Reported measurements

As measured, LiF (anion vacancy, for F) is found to have a vacancy migration energy of 15 kcal/mol.